| composition | melting point [°C], experimental |
|---|---|
| Ag0.279Zn0.721 (δ) | 632 |
| PdIn (Pm-3m, CsCl type) | 1285 |
| Pd3Sb (β) | 1220 |
| VCl4 | -25 |
| P2O3 | 25 |
| CdGd2S4 (congruent) | 1870 |
| TeCl4 | 223 |
| Pd5Si (congruent, approximate) | 835 |
| Yb2SnS4 (orthorhombic, incongruent) | 1067 |
| Al2Se3 (approximate) | 953 |
| NH4CdCl3 | 289 |
| MnSe | 1460 |
| GaAs (under equilibrium As vapour pressure of about 0.095 MPa) | 1237 |
| Bi2O3 (δ (cubic, fluorite type)) | 824 |
| Na | 95.6 |
| TaC (cubic) | 3825 |
| Ca5(PO4)3(OH) (apatite) | 1614 |
| Al2O3 (sapphire) | 2053 |
| CsPb2Bi3Te7 (orthorhombic) | 582 |
| Mo0.666W0.334 | 2850 |
| ZnO (zincite) | 1970 |
| Gd2SiO5 (Ce-doped) | 1990 |
| Zn | 415 |
| Ga (pseudotetragonal) | 30 |